Laboratory data

compound	diffusion coefficient (experimental) [cm²/s]
Ge (for Al, 1073 K)	1e-13
LaFeO3 (tracer diffusion, for O, 1173 K)	9.84e-13
Cu2S (low-temperature chalcocite, for Cu, 303 K)	3.1e-11
PbSe (film, epitaxial film, atomic hydrogen, for H, 294 K)	4.2e-14
Fe (α, self-diffusion, for Fe, 1073 K)	4e-12
Si (for Al, 1273 K)	1.9e-13
Co0.311Ni0.656Fe0.033 (fcc, ternary interdiffusion, main coefficient, Fe as solvent, for Ni, 1588 K)	8.8e-10
CoS (polycrystal, derived from sulfidation rate constant of growing scale, for Co, 973 K)	9.8e-09
Si (enhanced tail beyond heavily arsenic-doped layer's junction, N2 + 0.5% O2 anneal, for P, 1173 K)	1.5e-14
Cu (interdiffusion, 15-20.7 at.% Al initially, for Al, 1123 K)	2.2e-09
NiS (self-diffusion, metal-deficient Ni1-yS, for Ni, 1073 K)	1.4e-08
Si (for Ni, 1373 K)	4e-05
Ti0.98Sn0.02 (β, intrinsic diffusion coefficient, for Ti, 1523 K)	2.65e-09
GaAs (approximate, for Hg, 1373 K)	5e-14
Ag0.87Pd0.13 (partial (intrinsic) coefficient in chemical gradient, for Pd, 1198 K)	2.48e-10
GaN (Mg+N implanted, 1000 C pre-anneal then gyrotron, at Matano plane, for Mg, 1773 K)	4.3e-13
MgO (ceramic, lattice diffusion, doped 2.65 cation% Fe, pO2 ~1e5 Pa, for Mg, 1623 K)	9e-12
Si (for H, 1173 K)	6.94e-05
Fe (initial concentration 35 at% Si, for Si, 1233 K)	7.5e-09
Ni (Fm-3m, A1, for Ti, 1173 K)	5e-12
Li0.25Ni0.5Mn0.2Co0.3O2 (layered, approximate, for Li, 298 K)	2e-10
Cu0.8045Zn0.1955 (interdiffusion, 20 wt% Zn, for Zn, 1023 K)	1.95e-09
CdTe (intrinsic diffusion, close to melting point, for Te)	1e-09
PdH0.70 (β (α'), approximate value, for H, 298 K)	1.5e-07